- Te (at 14000 nm, trigonal (32), in the basal plane, 293 K): refractive index (lab-measured) 4.78
- ZnO (film, at 650 nm): refractive index (lab-measured) 1.99